Laboratory data

composition	static permittivity (measured)
MgO (microwave, typical value, 77 K)	9.6
Ba4Sm4.6667Nd4.6667Ti17.1Sn0.9O54 (ceramic, at 4 GHz)	80